Measured properties

[measured] Mo0.95Re0.05S2 (3d5/2, Mo adjacent to a Re atom, for Mo): core-level binding energy = 229.1 eV
[measured] CuIn0.95Ga0.05Se2 (film, chalcopyrite, 3d, C1s reference at 284.7 eV, after argon ion etching, for Se): core-level binding energy = 54.1 eV
[measured] Rh (Rh 3d5/2, C 1s reference 285.0 eV, for Rh): core-level binding energy = 307.2 eV
[measured] Pd (3p1/2, for Pd): core-level binding energy = 559.7 eV
[measured] Pt0.8Fe0.2 ((111) face, 4f7/2, surface level, lower of two, for Pt): core-level binding energy = 70.5 eV
[measured] Se (2s, from valence band top, for Se): core-level binding energy = 1652 eV
[measured] Ag (calibration line, core level not named, for Ag): core-level binding energy = 368.3 eV
[measured] Ag (3s, for Ag): core-level binding energy = 719.1 eV